composition & method & Poisson's ratio \\
\hline
V (isotropic aggregate, 293 K) & experiment & 0.365 \\
NaAlSi3O8 (Na-feldspar) & experiment & 0.272 \\
Nb (Im-3m, bcc, 298 K) & experiment & 0.397 \\
Cd (distorted hexagonal) & experiment & 0.33 \\
TiC (ceramic) & experiment & 0.216 \\
Ti (300 K) & experiment & 0.322 \\
Al23O27N5 (Fd-3m, spinel) & experiment & 0.24 \\
Si (Fd-3m, diamond, from stiffness constants, along [100]) & experiment & 0.28 \\
Cd (P63/mmc, hcp) & experiment & 0.3 \\
SiO2 (quartz) & experiment & 0.08 \\
TiB2 (ceramic, sintered) & experiment & 0.13 \\
Sn (polycrystal, Voigt-Reuss average from single-crystal constants, 300 K) & experiment & 0.368 \\
Si3N4 (amorphous, film) & experiment & 0.23 \\
Tl & experiment & 0.45 \\
Al (quasi-isotropic, 298 K) & experiment & 0.3456 \\
SiO2 (amorphous, fused silica fibre) & experiment & 0.14 \\
ZrSiO4 (metamict zircon, metamict, Hill average of single-crystal constants, 298 K) & experiment & 0.302 \\
Si (listed for {111} silicon) & experiment & 0.22 \\
SiO2 (amorphous) & experiment & 0.169 \\
SiC (ceramic, dense polycrystalline, ambient pressure) & experiment & 0.162 \\
GaP ((001) face, {001} surface, derived from anisotropic elastic constants) & experiment & 0.305 \\
Pd77.5Ag6Si16.5 (amorphous) & experiment & 0.4 \\
NaCl & experiment & 0.207 \\
Au (Fm-3m, polycrystal, fcc, derived from measured elastic moduli) & experiment & 0.42 \\